Values from experiment

formula & method & unit cell \\
\hline
Rh5Be22 (F23, Pb5Li22 type) & experiment & a = 15.81 Å \\
Pa (Im-3m, bcc, high-temperature phase, above 1170 C) & experiment & a = 3.81 Å \\
NaMn2O4(H2O)1.5 (birnessite) & experiment & a = 5.17 Å, b = 2.85 Å, c = 7.34 Å \\
Al2SiO5 (sillimanite) & experiment & a = 7.49 Å, b = 7.67 Å, c = 5.77 Å \\
YbMnO3 (orthorhombic perovskite (high-pressure phase), quenched from high pressure) & experiment & c = 7.3 Å \\
CaPdH2 (Pm-3m, powder, perovskite) & experiment & a = 3.69 Å \\
Cu3YSe3 (trigonal, Cu2Gd2/3Se2 type) & experiment & a = 4.04 Å, c = 6.6 Å \\
Y2BaCuO5 (orthorhombic) & experiment & a = 7.13 Å, b = 12.18 Å \\
LiAlGe (F-43m, MgAgAs type) & experiment & a = 5.98 Å \\
Mn0.51Pd0.49 (β1, tetragonally distorted CsCl type, 298 K) & experiment & a = 2.89 Å \\
SiO2 (α-tridymite (orthorhombic)) & experiment & a = 9.88 Å, b = 17.1 Å, c = 16.3 Å \\
Rb3BP2 & experiment & a = 9.53 Å, b = 9.23 Å, c = 9.42 Å \\
Co3V2O8 (powder) & experiment & a = 8.3 Å, b = 11.5 Å, c = 6.03 Å \\
Fe1.5Ni1.05Te2 (R3m, high-temperature rhombohedral (Fe,Ni)3Te2(h)) & experiment & a = 3.98 Å, c = 20.39 Å \\
DyAl (DyAl type) & experiment & a = 5.8 Å, b = 11.44 Å, c = 5.62 Å \\
Nd0.09Y0.91Al3(BO3)4 & experiment & a = 9.29 Å, c = 7.24 Å \\
PrO1.778 (ζ-phase (n = 9), triclinic, fluorite-related) & experiment & a = 6.5 Å, b = 8.4 Å, c = 6.5 Å \\
GdCl3(H2O)6 (monoclinic) & experiment & b = 6.53 Å \\
Bi3Ti1.5W0.5O9 (I4/mmm, powder, paraelectric tetragonal Aurivillius, 1023 K) & experiment & a = 3.85 Å, c = 25.09 Å \\
InSe (R3m, γ-GaSe type) & experiment & a = 4.01 Å \\
K3V5O14 (P31m) & experiment & a = 8.68 Å, c = 4.99 Å \\
Ba7Ga8Sb8 (hexagonal, 120 K) & experiment & a = 4.7 Å, c = 18.12 Å \\
P(CN)3 (I-42d) & experiment & a = 14 Å, c = 10.81 Å \\
AgGaSiSe4 (orthorhombic) & experiment & a = 62.91 Å, b = 7.12 Å, c = 12.38 Å \\